Experimental results

compound & method & cohesive energy [kJ/mol] \\
\hline
Ga (standard enthalpy of atomization, 298 K) & experiment & 277 \\
Al (enthalpy of atomization) & experiment & 326.4 \\
Mg (heat of sublimation at 298 K, 298 K) & experiment & 148 \\
Be (enthalpy of sublimation or atomization) & experiment & 322 \\
Al (enthalpy of atomization at 298 K, from standard state, 298 K) & experiment & 329.7 \\
Be (standard atomisation enthalpy at 298 K, 298.15 K) & experiment & 320.6 \\
Mg (standard atomisation enthalpy at 298 K, 298 K) & experiment & 146 \\
Na (standard enthalpy of atomization at 298 K, 298 K) & experiment & 108 \\
Zr (standard enthalpy of atomisation at 298 K, 298 K) & experiment & 609 \\
Pt (Fm-3m, fcc) & experiment & 564 \\
C (graphite, enthalpy of atomisation) & experiment & 716 \\
Li (standard atomisation enthalpy) & experiment & 159 \\
Be (atomisation enthalpy at 298 K, from standard state, 298 K) & experiment & 324.3 \\
Ba (standard enthalpy of atomization at 298 K, 298 K) & experiment & 178 \\
Hf (standard enthalpy of atomization at 298 K, 298 K) & experiment & 619 \\
Mn (atomisation enthalpy at 25 C, 298 K) & experiment & 283.3 \\
Ge (Fd-3m, diamond structure) & experiment & 370 \\
Cd (standard enthalpy of atomization at 25 C, most stable form, 298 K) & experiment & 113 \\
Hf (standard enthalpy of atomisation at 298 K, 298 K) & experiment & 619 \\
Pb (atomisation enthalpy at 298 K, 298 K) & experiment & 195.2 \\
Rh (enthalpy of atomisation at 298 K, 298.15 K) & experiment & 556.9 \\
Co (fcc, heat of atomization at 298 K, 298 K) & experiment & 440 \\
Ca (fcc) & experiment & 178 \\
Ti (standard atomization enthalpy) & experiment & 469 \\
Mn (sublimation enthalpy) & experiment & 285 \\
Mg (enthalpy of sublimation) & experiment & 148 \\
Rb (standard enthalpy of atomization) & experiment & 86 \\
Na (heat of sublimation at 0 K, 0 K) & experiment & 108 \\
Co (standard enthalpy of atomization at 25 C, most stable form, 298 K) & experiment & 439 \\
Na (sublimation enthalpy at 298 K, 298 K) & experiment & 108.9 \\
In (atomisation enthalpy at 298.15 K, 298.15 K) & experiment & 243 \\
Cr (standard enthalpy of atomization, 298 K) & experiment & 397 \\